Experimental results

According to lab measurements, GaAs (acceptor, for Cd) has a defect level above the valence band of 35.4 meV.
According to lab measurements, In0.53Ga0.47As (shallow acceptor, for Si) has a defect level above the valence band of 33 meV.
According to lab measurements, GaP (isoelectronic hole trap on P site, for Bi) has a defect level above the valence band of 38 meV.
In the laboratory, CdS (shallow acceptor, for P complex) shows a defect level above the valence band of 120 meV.
In the laboratory, ZnO (film, acceptor, optical binding energy from free-electron-acceptor peak, P-implanted, for P, 8 K) shows a defect level above the valence band of 120 meV.
According to lab measurements, GaAs (acceptor, thermal activation energy, Te-doped sample Cu-diffused to p-type, for Cu) has a defect level above the valence band of 141 meV.
According to lab measurements, GaN (acceptor on Ga site, low concentration, for Mg) has a defect level above the valence band of 220 meV.
According to lab measurements, GaAs (acceptor, for Mg) has a defect level above the valence band of 28.8 meV.